Measured properties

- KCl (at 33330 nm): extinction coefficient (measured) 0.00663
- Cu (at 258.3 nm): extinction coefficient (measured) 1.71
- CdTe (at 488 nm): extinction coefficient (measured) 0.53
- ZnTe (film, at 650 nm): extinction coefficient (measured) 0.21
- GaAs (at 193 nm): extinction coefficient (measured) 2.02
- Zr (at 632.8 nm, substrate under anodic oxide, from ellipsometric fit, 298 K): extinction coefficient (measured) 3.04
- Fe (at 775 nm): extinction coefficient (measured) 3.28
- Ge (film, at 550 nm, indicative, varies with preparation): extinction coefficient (measured) 1.975
- Pt (at 600 nm): extinction coefficient (measured) 4.1
- Fe (at 540 nm, 298 K): extinction coefficient (measured) 3.34
- LiF (at 81.04 nm): extinction coefficient (measured) 0.64
- Cu (film, at 582 nm): extinction coefficient (measured) 2.704